Values from experiment

Q: What density has been measured for HCl (solid, corrected to 0 K, 0 K)?
A: 1.56 g/cm³.

Task: give the experimental result for CsMnF4(H2O)2 (C2/c, monoclinic, C2/c).
Answer: density 3.19 g/cm³

Task: give the experimental result for ZnGa2S4 (thiogallate).
Answer: density 3.8 g/cm³

Task: give the experimental result for Ge5.25Sn1.75Sb2Te10 (cubic, quenched metastable high-temperature phase).
Answer: density 6.303 g/cm³

Q: What density has been measured for B4C (ceramic, hot pressed, 21.7 wt% C)?
A: 2.51 g/cm³.

Q: What density has been measured for B4C (ceramic, dense)?
A: 2.5 g/cm³.

Task: give the experimental result for K2SnCl6 (specific gravity).
Answer: density 2.7 g/cm³

Task: give the experimental result for BaCO3 (witherite, 299 K).
Answer: density 4.308 g/cm³

Q: What density has been measured for CdAl2Se4 (tetragonal, chalcopyrite type, calculated from X-ray cell)?
A: 4.54 g/cm³.

Task: give the experimental result for Si3N4 (β, theoretical density from lattice).
Answer: density 3.187 g/cm³

Task: give the experimental result for Sr3MnSn2S8 (cubic, calculated from X-ray cell).
Answer: density 3.743 g/cm³

Task: give the experimental result for Na3Mg(PO4)(CO3) (P21/m, bradleyite).
Answer: density 2.72 g/cm³

Task: give the experimental result for Pt0.779Rh0.221 (thermocouple alloy, 13 wt% Rh).
Answer: density 19.55 g/cm³

Q: What density has been measured for Ti (alpha, hexagonal, commercially pure)?
A: 4.5 g/cm³.

Q: What density has been measured for NH4Cl (solid, sample i, 85 K)?
A: 1.5757 g/cm³.

Task: give the experimental result for Zn (from specific gravity, average value).
Answer: density 7.14 g/cm³

Q: What density has been measured for Cr?
A: 7.3 g/cm³.

Task: give the experimental result for UO2SO4(H2O)3 (Pnma, calculated from measured cell).
Answer: density 3.88 g/cm³

Task: give the experimental result for NbB2 (ε, hexagonal, theoretical density from lattice).
Answer: density 7 g/cm³

Task: give the experimental result for Ga (C2/c, β, monoclinic, metastable form, at its melting point, 256.85 K).
Answer: density 6.22 g/cm³

Q: What density has been measured for Ag1.55Cu0.45S (form II (cubic, Z=2), 389 K)?
A: 6.736 g/cm³.

Q: What density has been measured for Ba2GeS4 (orthorhombic, calculated from X-ray cell)?
A: 4.19 g/cm³.

Task: give the experimental result for Ti (P63/mmc, α (hcp), commercially pure).
Answer: density 4.51 g/cm³

Q: What density has been measured for Li2O2 (hexagonal)?
A: 2.3 g/cm³.

Q: What density has been measured for ZrSiO4 (zircon, high (crystalline) type)?
A: 4.7 g/cm³.

Q: What density has been measured for I2 (face-centred orthorhombic, calculated from unit cell dimensions, 298 K)?
A: 4.93 g/cm³.

Q: What density has been measured for (NH4)In(OH)PO4 (tetragonal, calculated from X-ray cell)?
A: 3.288 g/cm³.

Task: give the experimental result for Bi0.95Tm0.05FeO3 (ceramic, X-ray density, nominal composition, minor impurity phases present).
Answer: density 8.35 g/cm³

Q: What density has been measured for Ga (R-3m, trigonal R-3m, metastable form, at its melting point)?
A: 6.21 g/cm³.

Q: What density has been measured for Li1.06Mg0.06Mn1.88O4?
A: 4.2 g/cm³.

Task: give the experimental result for WSi2 (I4/mmm, C11b).
Answer: density 9.86 g/cm³

Q: What density has been measured for C (amorphous, film, ta-C, hydrogen-free, 80-88% sp3)?
A: 3.1 g/cm³.